Experimental results

SiC (P63mc, (0001) face, 4H, as deposited, with Ni) by measurement -> Schottky barrier for electrons 1.45 eV
GaAs (n-type, typical value, with Au) by measurement -> Schottky barrier for electrons 0.9 eV
SiC ((0001) face, 4H, epitaxial graphene contact, n-type, average of local values, with C) by measurement -> Schottky barrier for electrons 0.36 eV
Si ((111) face, n-type, with Au) by measurement -> Schottky barrier for electrons 0.79 eV
SiC (6H, 300 K value of linear temperature fit, with Pt, 300 K) by measurement -> Schottky barrier for electrons 1.55 eV
Ge (n-type, highest reported value, with Os, 300 K) by measurement -> Schottky barrier for electrons 0.4 eV
Si ((001) face, laterally homogeneous, image-force corrected, with TiSi2) by measurement -> Schottky barrier for electrons 0.64 eV
Si (n-type, cleaved surface, metal deposited in UHV, with Pt) by measurement -> Schottky barrier for electrons 0.81 eV
GaAs ((111) face, n-type, chemically etched surface, with Sn, 300 K) by measurement -> Schottky barrier for electrons 0.7 eV
Si (n-type, evaporated Al contact, approximate, with Al) by measurement -> Schottky barrier for electrons 0.7 eV
Si (Gd/Si interface reacted by annealing at 350 C, with GdSi2) by measurement -> Schottky barrier for electrons 0.4 eV
Ge (n-type, with Ag) by measurement -> Schottky barrier for electrons 0.47 eV
ZnO (n-type, with Pd, 300 K) by measurement -> Schottky barrier for electrons 0.68 eV
GaAs (n-type, surface heat-cleaned at 580 C before Al deposition, with Al) by measurement -> Schottky barrier for electrons 0.74 eV
PbO (with Bi, 298 K) by measurement -> Schottky barrier for electrons 0.94 eV
GaAs (film, (001) face, approximate, epitaxial Al on clean MBE-grown surface, with Al) by measurement -> Schottky barrier for electrons 0.7 eV